formula	density (experimental) [kg/m³]
N2 (solid, 21 K)	1026
NiTi	6450